The forbidden gap in RuSbTe amounts to approximately 0.5 eV.

The valence and conduction bands of Cs₃Sb are separated by around 1.6 eV.

How wide is the forbidden gap in Na₂KSb? It's approximately 1.0 eV.

It takes about 0.43 eV to lift an electron across the forbidden gap of Ca₅Ga₂Sb₆.